Reported measurements

Experiment gives C (monolayer, graphene, pristine suspended membrane, in the basal plane) a Young's modulus of 1000 GPa.
Experiments find that Zr0.25Nb0.25Ti0.25V0.25C (Fm-3m, ceramic, rock-salt, hot-pressed, some porosity and nanoplates) has a Young's modulus of 460 GPa.
Experiment gives BaAl2Si2O8 (celsian, flexure modulus, 1088 K) a Young's modulus of 94 GPa.
Experiment gives Cu (Fm-3m, fcc) a Young's modulus of 125 GPa.
Experiment gives ZrBe13 (polycrystal, 94.2% dense, contains BeO, 1643 K) a Young's modulus of 117 GPa.
Experiment gives SiC (ceramic, sintered, density 3.15 g/cm3) a Young's modulus of 450 GPa.
Experiments find that Si ((100) wafer, 532 um thick, along [100]) has a Young's modulus of 130 GPa.
Experiments find that MoSi2 (ceramic, porosity 0-5%, 294 K) has a Young's modulus of 345 GPa.
Experiment gives Si a Young's modulus of 162 GPa.
Experiment gives TiB2 (ceramic, 6.0 um grain size, density 4.56 g/cm3, 0.16 wt% Ni) a Young's modulus of 537 GPa.
Experiments find that Ni (99.7% purity, 473 K) has a Young's modulus of 210 GPa.
Experiments find that Si (along [011]) has a Young's modulus of 169 GPa.
Experiment gives Pd (polycrystal, coarse-grained, 298 K) a Young's modulus of 121 GPa.
Experiment gives Si3N4 (P31c, polycrystal, α) a Young's modulus of 340 GPa.
Experiment gives BaTiO3 (ceramic, poled commercial ceramic, constant field, 298 K) a Young's modulus of 118 GPa.
Experiment gives W (isotropic) a Young's modulus of 411 GPa.